In the laboratory, KI (2p1/2, relative to conduction band bottom, for K) shows a core-level binding energy of 299 eV. According to lab measurements, In41.81Sn4.71O53.48 (film, O 1s, tin-doped indium oxide, Ar-sputtered surface, for O) has a core-level binding energy of 530 eV.